Experimental results

## Gd2(WO4)3 (298 K)
Measured results
formation enthalpy: -4607 kJ/mol

## WO2
Measured results
formation enthalpy: -550 kJ/mol

## NiS2 (298 K)
Measured results
formation enthalpy: -131.4 kJ/mol

## ReO2 (298 K)
Measured results
formation enthalpy: -423 kJ/mol

## LiF (Fm-3m, NaCl type, 298 K)
Measured results
formation enthalpy: -613 kJ/mol

## YCl3 (monoclinic)
Measured results
formation enthalpy: -1025 kJ/mol

## BeBr2 (298 K)
Measured results
formation enthalpy: -355.6 kJ/mol

## LiAlH4
Measured results
formation enthalpy: -113.4 kJ/mol